composition & method & thermal conductivity [W/(m K)] \\
\hline
AlSb (F-43m, sphalerite, 300 K) & experiment & 60 \\